Experimental results

compound & method & longitudinal speed of sound [km/s] \\
\hline
SiO2 (P42/mnm, stishovite) & experiment & 11.9 \\
Mg2SiO4 (forsterite) & experiment & 8.57 \\
Al2O3 (along [100]) & experiment & 11.03 \\
SiC & experiment & 11.6 \\
SiO2 (amorphous) & experiment & 5.9 \\
RbMnF3 (Pm-3m, perovskite, Hill average of measured single-crystal constants, 300 K) & experiment & 5.115 \\
Fe (bulk (plate) velocity) & experiment & 5.96 \\
Al (commercial purity 1100-O) & experiment & 6.35 \\